Laboratory data

Mg1.8Fe0.2SiO4 (olivine, 300 K) | lab-measured | elastic constant C66 78 GPa
HgS (α, 300 K) | lab-measured | elastic constant C66 13 GPa
PbTiO3 (tetragonal) | lab-measured | elastic constant C66 104 GPa
Mg (P63/mmc, hcp, 80 K) | lab-measured | elastic constant C66 19 GPa
ZnO (P63mc, wurtzite) | lab-measured | elastic constant C66 40 GPa
La3Ga5SiO14 (langasite) | lab-measured | elastic constant C66 42 GPa
Mg0.84Fe0.16SiO3 (orthorhombic (bronzite)) | lab-measured | elastic constant C66 78 GPa
GaN (P63mc, film, wurtzite, on sapphire) | lab-measured | elastic constant C66 115 GPa